Reported measurements

As measured, Ti (for Sn, 1223 to 1873 K) is found to have an activation energy of diffusion of 132.3 kJ/mol.